In the laboratory, SiC (P63mc, 6H, donor, hexagonal C site, for N) shows a defect level below the conduction band of 85 meV. In the laboratory, Si (donor, neutral, ground state 1s(A1), isolated tetrahedral site, for P, 10 K) shows a defect level below the conduction band of 45.58 meV. In the laboratory, Si (donor ground state, for Sb) shows a defect level below the conduction band of 43 meV. According to lab measurements, Ge (donor, 1S ground state, lowest valley-orbit level, for Sb) has a defect level below the conduction band of 10.32 meV. In the laboratory, SiC (cubic, donor, C site, B-doped sample, for N) shows a defect level below the conduction band of 55 meV. In the laboratory, SiC (P63mc, 6H, donor, cubic site k2, for N) shows a defect level below the conduction band of 145 meV. In the laboratory, GaN (donor, activation energy, approximate, for Si) shows a defect level below the conduction band of 17 meV. In the laboratory, Si (donor, one of three S-H shallow donors, for sulfur-hydrogen complex) shows a defect level below the conduction band of 135.07 meV. According to lab measurements, GaP (isoelectronic electron trap, nearest-neighbour Zn on Ga and O on P, for Zn-O pair) has a defect level below the conduction band of 300 meV. According to lab measurements, GaN (film, donor, N site, tentative identification, from 1s-2p line, for O, 10 K) has a defect level below the conduction band of 35.5 meV. According to lab measurements, GaN (film, donor, O assignment from binding energy, for O) has a defect level below the conduction band of 32.6 meV. In the laboratory, CuInSe2 (I-42d, chalcopyrite, donor, for In on Cu antisite) shows a defect level below the conduction band of 50 meV.